Laboratory data

[experimental] ScHoW3O12 (macroscopic (bulk body) expansion, not intrinsic lattice value): linear thermal expansion coefficient = -7 10⁻⁶/K
[experimental] HgSe (F-43m, sphalerite, 300 K): linear thermal expansion coefficient = 5.46 10⁻⁶/K
[experimental] Ir (powder, 611 K): linear thermal expansion coefficient = 7.08 10⁻⁶/K
[experimental] Mg2Al4Si5O18 (cordierite, synthetic, along a): linear thermal expansion coefficient = 3.27 10⁻⁶/K
[experimental] SiC (α, along c, 800 K): linear thermal expansion coefficient = 4.7 10⁻⁶/K
[experimental] C (polycrystal, diamond, optical-grade CVD diamond, 300 K): linear thermal expansion coefficient = 0.9 10⁻⁶/K
[experimental] Ca (polycrystal, 123 K): linear thermal expansion coefficient = 18 10⁻⁶/K
[experimental] Al2O3 (R-3c, sapphire, along c, 293 to 323 K): linear thermal expansion coefficient = 6.66 10⁻⁶/K
[experimental] Tb (1000 K): linear thermal expansion coefficient = 14.7 10⁻⁶/K
[experimental] Al (conductor-grade aluminium wire): linear thermal expansion coefficient = 23 10⁻⁶/K
[experimental] Zr0.935Y0.065O1.967 (film, tetragonal, plasma-sprayed porous coating, annealed 100 h at 500 C, approximate mean, 293 to 1273 K): linear thermal expansion coefficient = 13 10⁻⁶/K
[experimental] Cu (fcc, 293 K): linear thermal expansion coefficient = 16.5 10⁻⁶/K